Experimental results

compound	heat of fusion (experimental) [kJ/mol]
Cu	12